| compound | saturation magnetisation [T], experimental |
|---|---|
| Ba2Co2Fe12O22 (Y-type hexagonal ferrite (Co2Y), 298 K) | 0.23 |
| Ni0.776Fe0.224 (78.5 wt% Ni permalloy) | 1.08 |
| SrAl0.4Fe11.4O19 (magnetoplumbite, M-type) | 0.329 |
| Fe2O3 (gamma) | 0.503 |
| Fe (saturation induction, approximate) | 2.15 |
| FeNi3 | 1.22 |
| Y3Fe5O12 (ceramic, garnet, 298 K) | 0.178 |
| Co32Ni55Re6P7 (film, electroless deposited recording film) | 0.314 |
| LiFe5O8 (spinel) | 0.375 |
| MgFe2O4 (Fd-3m, spinel, depends on inversion degree, sample with Tc 578 K, 300 K) | 0.12 |
| NiMn0.02Fe1.9O4 (ceramic, corrected to X-ray density, 298 K) | 0.323 |
| Ba4Co2Fe36O60 (U-type hexaferrite) | 0.362 |
| Gd (hcp, 0 K) | 2.66 |
| Mn5Ge3 (film, 15 nm epitaxial film on Ge(111), 5 K) | 1.634 |
| Fe (annealed, 298 K) | 2.16 |
| Fe40Ni40B20 (amorphous) | 1.05 |
| BaFe12O19 (film, M-type hexaferrite, polycrystalline isotropic film, annealed 750 °C in oxygen, maximum field 16 kOe, 298 K) | 0.347 |
| Fe87.1Ga3.8Al9.1 (slow cooled from 1000 C) | 1.8 |
| BaMnZnFe16O27 (W-type hexaferrite, 300 K) | 0.465 |
| Co0.5Fe0.5 (293 K) | 2.3 |
| Sm2Fe17N3 (slightly nitrogen-deficient, N3-delta, 373 K) | 1.38 |
| Fe (99% Fe) | 2.2 |
| Ni0.8Fe0.2 (Fm-3m, fcc, nominal Fe-80%Ni, 300 K) | 1.04 |
| Er2Tb1Al1.1Fe3.9O12 (Ia-3d, garnet) | 0.0136 |